When LiNa5Mo9O30 (polarised along a, along c) is measured, the transverse speed of sound is 1190 m/s.